[measured] KAl3Si3O10(OH)2 (muscovite, 298 K): shear modulus = 35.3 GPa
[measured] Ni: shear modulus = 79 GPa
[measured] W: shear modulus = 158 GPa
[measured] PbSe (Fm-3m, clausthalite): shear modulus = 25.9 GPa
[measured] NbBe12 (I4/mmm, D2b, highly anisotropic compound): shear modulus = 85.8 GPa
[measured] CdF2 (Fm-3m, fluorite): shear modulus = 36.3 GPa
[measured] U (α): shear modulus = 73.1 GPa
[measured] Cu (along [111]): shear modulus = 30.4 GPa
[measured] PbI2 (P-3m1, CdI2 type, Hill average from single-crystal constants, 298 K): shear modulus = 6.59 GPa
[measured] Hf (polycrystal, hcp, commercially pure, 0.2-3% Zr, 293 K): shear modulus = 56 GPa
[measured] Tb (low reliability): shear modulus = 22.8 GPa
[measured] MoSi2 (I4/mmm, tetragonal, about 95% dense, 5.966 g/cc, 298 K): shear modulus = 162.9 GPa
[measured] CaWO4 (tetragonal, Hill average of single-crystal elastic constants, 295 K): shear modulus = 37.18 GPa
[measured] Pt0.678Rh0.322 (20 wt% Rh, 673 K): shear modulus = 83.3 GPa
[measured] Zr (low reliability): shear modulus = 36.1 GPa
[measured] Fe3Al2Si3O12 (garnet, 298 K): shear modulus = 98 GPa
[measured] NaCl (Fm-3m, rock salt, Hill average of measured single-crystal elastic constants, 293 K): shear modulus = 14.7 GPa
[measured] Ag (polycrystal, annealed, 99.95% pure, 298 K): shear modulus = 28 GPa
[measured] Ni (fcc): shear modulus = 78 GPa
[measured] W (maximum and minimum over directions equal, 298 K): shear modulus = 151.4 GPa
[measured] W (Im-3m, bcc, 298 K): shear modulus = 155.4 GPa
[measured] Pd (Fm-3m, fcc, annealed, 298 K): shear modulus = 50 GPa
[measured] Al2O3 (R-3c, polycrystal, α, 298 K): shear modulus = 163.5 GPa
[measured] ZrC (face-centred cubic): shear modulus = 173 GPa